According to lab measurements, Fe (Im-3m, δ) has a unit cell of a = 2.932 Å.